Experimental results

Measurements on Na4Al3Si3O12Cl (at 589 nm, sodalite, mean, natural gem) yield a refractive index of 1.48. Measurements on MnS2 (at 671 nm, cubic) yield a refractive index of 2.69.